$E_g$(TlS2) = 1.4 eV. Mn0.5Cd0.5S is known to have a band gap of around 2.24 eV.